Experimental results

## ScPd (298 K)
Experimental results
formation enthalpy: -179 kJ/mol

## TiO2 (P42/mnm, rutile, 298.15 K)
Experimental results
formation enthalpy: -944 kJ/mol

## BaBr2(NH3)
Experimental results
formation enthalpy: -850.3 kJ/mol

## BaSO4 (barite, 298 K)
Experimental results
formation enthalpy: -1465 kJ/mol

## SrF2 (cubic)
Experimental results
formation enthalpy: -1233 kJ/mol

## USi3 (298 K)
Experimental results
formation enthalpy: -130.6 kJ/mol

## Fe3O4 (Fd-3m, magnetite, 298 K)
Experimental results
formation enthalpy: -1108.8 kJ/mol

## Fe(OH)2 (298.15 K)
Experimental results
formation enthalpy: -569 kJ/mol

## NbGe2 (hexagonal, derived from disproportionation temperature and thermodynamic data, 298 K)
Experimental results
formation enthalpy: -87.1 kJ/mol

## ICl3 (298 K)
Experimental results
formation enthalpy: -88.5 kJ/mol

## KAlSi3O8 (microcline, 298 K)
Experimental results
formation enthalpy: -3969.6 kJ/mol

## Cu3N (Pm-3m, D0_9, 298.15 K)
Experimental results
formation enthalpy: 74.4 kJ/mol

## FeO (wuestite, 298.15 K)
Experimental results
formation enthalpy: -272.04 kJ/mol

## CuFeO2 (298 K)
Experimental results
formation enthalpy: -512.9 kJ/mol

## CrO2 (P42/mnm, rutile, 298 K)
Experimental results
formation enthalpy: -597.9 kJ/mol

## Sn (grey, 298 K)
Experimental results
formation enthalpy: -2.1 kJ/mol

## MgF2 (298 K)
Experimental results
formation enthalpy: -1102 kJ/mol

## NH4F (solid, 298 K)
Experimental results
formation enthalpy: -463.9 kJ/mol

## Cu3P (P-3c1, 298 K)
Experimental results
formation enthalpy: -152.3 kJ/mol

## MgGa (derived from measured fusion and liquid mixing enthalpies)
Experimental results
formation enthalpy: -21.07 kJ/mol

## SmH2
Experimental results
formation enthalpy: -200 kJ/mol

## CsCl (298 K)
Experimental results
formation enthalpy: -433 kJ/mol

## SrCO3 (orthorhombic)
Experimental results
formation enthalpy: -1232 kJ/mol

## P (red, triclinic, relative to white phosphorus, 298 K)
Experimental results
formation enthalpy: -17.6 kJ/mol

## MnF2 (tetragonal, 298 K)
Experimental results
formation enthalpy: -846.8 kJ/mol

## CaSiO3 (wollastonite, derived from reaction equilibria, 298 K)
Experimental results
formation enthalpy: -1630 kJ/mol

## Al2O3
Experimental results
formation enthalpy: -1590 kJ/mol

## Ca2SiO4(H2O)1.17 (298 K)
Experimental results
formation enthalpy: -2665.8 kJ/mol

## NiBr2 (298 K)
Experimental results
formation enthalpy: -216.3 kJ/mol

## V2O5 (298 K)
Experimental results
formation enthalpy: -1600 kJ/mol

## Ga2(SeO3)3 (298.15 K)
Experimental results
formation enthalpy: -1823.7 kJ/mol

## Sr(NO3)2 (298 K)
Experimental results
formation enthalpy: -978 kJ/mol